- Ce0.84La0.16Ru2Si2: magnetic order (lab-measured) antiferromagnetic